| compound | heat of fusion [kJ/mol], lab-measured |
|---|---|
| CrCl2 | 32.2 |
| VO2 | 58.57 |
| N2 (solid) | 0.716 |
| H2O (ice) | 6.009 |